Laboratory data

formula, source, magnetic order
"Fe3Al (Im-3m, bcc, atomically disordered)", experimental, ferromagnetic
"CrOCl (Pmmn, bulk)", experimental, antiferromagnetic
"BiFeO3 (G-type, canted with weak ferromagnetism, cycloidal modulation)", experimental, antiferromagnetic
CeCu2Ge2 (tetragonal), experimental, antiferromagnetic
"CeP (Fm-3m, NaCl structure, type-I, fields up to 0.2 T)", experimental, antiferromagnetic
CsMnF4 (collinear), experimental, ferromagnetic
"LaMnAsO (P4/nmm, ZrCuSiAs type, G-type, spins along c)", experimental, antiferromagnetic
CeAu2Ge2, experimental, antiferromagnetic